{"formula": "FeO(OH) (C2/m, akaganeite (β))", "source": "lab-measured", "Néel temperature [K]": 295}
{"formula": "Pr1.5Ce0.5Sr2Cu2NbO10 (Cu sublattice, slightly oxygen deficient, for Cu)", "source": "lab-measured", "Néel temperature [K]": 200}
{"formula": "LuFeO3 (orthorhombic, approximate value)", "source": "lab-measured", "Néel temperature [K]": 600}
{"formula": "La2CuO4 (3D ordering, approximate)", "source": "lab-measured", "Néel temperature [K]": 300}